Measured properties

[measured] GdFe2 (Fd-3m, C15): saturation moment per atom = 1.27 μB
[measured] DyCo2Fe2B: saturation moment per atom = 0.667 μB
[measured] Ho2Fe17C2.5 (R-3m, Th2Zn17 type): saturation moment per atom = 0.795 μB
[measured] MnBi: saturation moment per atom = 1.75 μB